Experimental results

As measured, Mg6B4O10(SO4)2(H2O)9 (at 589 nm, sulfoborite, orthorhombic) is found to have a refractive index of 1.541.

As measured, CuInS2 (at 900 nm, in the basal plane) is found to have a refractive index of 2.7907.

As measured, AgCl (infrared window) is found to have a refractive index of 2.

SrTiO3 (at 589 nm) was studied experimentally, and its refractive index equals 2.42.

Ba(ClO3)2(H2O) (at 589 nm, monoclinic, middle principal value) was studied experimentally, and its refractive index equals 1.577.

KH2PO4 (at 1500 nm, absolute index, in the basal plane, 298 K) was studied experimentally, and its refractive index equals 1.4804.

Ge22As20Se58 (amorphous, at 3000 nm) was studied experimentally, and its refractive index equals 2.5199.

As measured, Mo (at 436 nm, bulk sample) is found to have a refractive index of 2.95.

As measured, Ba0.25Sr0.75Nb2O6 (at 633 nm, along c) is found to have a refractive index of 2.2987.

As measured, Pb (film, at 1500 nm, 293 K) is found to have a refractive index of 1.67.

BaB2O4 (at 589.3 nm, β, along c) was studied experimentally, and its refractive index equals 1.5525.

As measured, UO2(NO3)2(H2O)3 (at 589 nm, greatest principal value) is found to have a refractive index of 1.61.

As measured, Na3PO4 (at 589 nm, greatest principal value) is found to have a refractive index of 1.508.

ZrSiO4 (I41/amd, at 589 nm, zircon, along c) was studied experimentally, and its refractive index equals 1.97.

Ca(H2PO4)2(H2O) (at 589 nm, triclinic, middle principal value) was studied experimentally, and its refractive index equals 1.5176.

MgHPO4(H2O)7 (at 589 nm, phosphorroesslerite, least principal value) was studied experimentally, and its refractive index equals 1.477.

As measured, CoO (at 589 nm) is found to have a refractive index of 2.3.

LiTaO3 (R3c, at 633 nm, lithium niobate type, along c) was studied experimentally, and its refractive index equals 2.18.

As measured, K2Ca23Si12O48 (at 589 nm, greatest principal value) is found to have a refractive index of 1.702.

Mg3Si2O5(OH)4 (at 589 nm, chrysotile, single value for anisotropic crystal) was studied experimentally, and its refractive index equals 1.55.

SiO2 (amorphous, film, visible light, thermally grown oxide) was studied experimentally, and its refractive index equals 1.46.

Gd2(MoO4)3 (at 532.1 nm, along a) was studied experimentally, and its refractive index equals 1.8549.

SrTiO3 (average index, visible) was studied experimentally, and its refractive index equals 2.49.

As measured, LiNbO3 (at 1600 nm, in the basal plane, 298 K) is found to have a refractive index of 2.2139.